Reported measurements

composition & method & hole mobility [cm²/(V s)] \\
\hline
Fe2SiO4 (approximate, small polaron, high temperature (about 1000-1140 C)) & experiment & 0.006 \\
ZnO (film, 2.8e+19 carriers per cm³, Ga-doped, p-type, N-implanted 1e16 cm-2, annealed in N2 at 400 C, Hall) & experiment & 0.6 \\
Fe3O4 (298 K) & experiment & 0.1 \\
FeSi2 (Cmce, β, 300 K) & experiment & 200 \\
CeFe4Sb12 (5.5e+21 carriers per cm³, 298 K) & experiment & 1.5 \\
Bi2Te3 (tellurobismuthite) & experiment & 400 \\
Te (3e+14 carriers per cm³, p-type, before irradiation, approximate value, in the basal plane, Hall, 4.2 K) & experiment & 3100 \\
SiC (P63mc, film, 6H, low-doped p-type epilayer, 298 K) & experiment & 100 \\
PtSb2 (3.2e+18 carriers per cm³, p-type, Hall, 77 K) & experiment & 1610 \\
Se (1e+14 carriers per cm³, trigonal, approximate, thermally activated mobility, not lattice-limited, Hall, 298 K) & experiment & 0.15 \\
SiC (P63mc, 4H, doping 1e16 cm-3, 298 K) & experiment & 115 \\
Se (amorphous, film, drift, 298 K) & experiment & 0.2 \\
CdTe (maximum value) & experiment & 100 \\
Pb0.985K0.015Te0.70Se0.25S0.05 (4.9e+19 carriers per cm³, Hall, 298 K) & experiment & 268.89 \\
InP (highest reported, 300 K) & experiment & 150 \\
Ba2PrCu3O6.94 (ceramic, 3.8e+20 carriers per cm³, Hall, 190 K) & experiment & 0.12 \\
Si (high-purity, lightly doped, 300 K) & experiment & 460 \\
Mg2Si (300 K) & experiment & 65 \\
GaAs (F-43m, zincblende, guide value for pure material, 298 K) & experiment & 450 \\
InAs (F-43m, zincblende, typical moderately doped material, 300 K) & experiment & 200 \\
GaSb (approximate, 298 K) & experiment & 650 \\
In0.2Ga0.8N (film, 7.8e+18 carriers per cm³, p-type, Mg-doped 3e19 cm-3, 298 K) & experiment & 1.1 \\
Cu2Se (approximate) & experiment & 20 \\
Ge (maximum value) & experiment & 1900 \\
ZnO (film, 3.6e+17 carriers per cm³, p-type, As-doped, e-beam on glass) & experiment & 4.21 \\
Si (approximate) & experiment & 480 \\
In0.53Ga0.47As (pure material, 300 K) & experiment & 400 \\
Cu2O (p-type, 298 K) & experiment & 90 \\
ZnSnP2 (1.4e+17 carriers per cm³, p-type, partly disordered cations, cooled at 13 C/h, Hall) & experiment & 46 \\
SiC (4H, p+ layer Al-implanted at room temperature, annealed 1550 C, sheet hole density 1.1e13 cm-2, Hall) & experiment & 14.2 \\
GaN (film, approximate, p-type by Ca or Ca+P implantation, annealed at 1150 °C, Hall) & experiment & 7 \\
ZnGeP2 (I-42d, 5e+10 carriers per cm³, p-type, 300 K) & experiment & 20 \\